Measured properties

| compound | heat of fusion [kJ/mol], experimental |
|---|---|
| Cd | 6.1 |
| WO3 (tetragonal) | 73 |